Reported measurements

formula	cohesive energy (experimental) [kJ/mol]
Sr (enthalpy of atomisation at 298 K, 298 K)	161
HgTe	295
In (atomisation enthalpy)	243
Gd (sublimation enthalpy at 25 C, 298 K)	398